composition & method & melting point [K] \\
\hline
Ar (solid, at 1 atm) & experiment & 84 \\